Values from experiment

| composition | static permittivity, measured |
|---|---|
| Ba2NaNb5O15 (constant stress (free), along b, 303 K) | 242 |